Cs4PbI6 (incongruent) by measurement -> melting point 478 °C
TiBr4 by measurement -> melting point 38 °C
TiN (cubic) by measurement -> melting point 3290 °C
Tc by measurement -> melting point 2204 °C
CdGa2Se4 (congruent) by measurement -> melting point 953 °C
Rb2HfF6 (incongruent) by measurement -> melting point 608 °C
Zn3Au (incongruent) by measurement -> melting point 475 °C
KOH(H2O) (congruent, hydrate in the salt-water system) by measurement -> melting point 143 °C
Ta0.441Mo0.559 (polycrystal, arc melted) by measurement -> melting point 2760 °C
ZrCl2 by measurement -> melting point 730 °C
K2CuCl3 by measurement -> melting point 244 °C
Ti3O5 (β, incongruent) by measurement -> melting point 1774 °C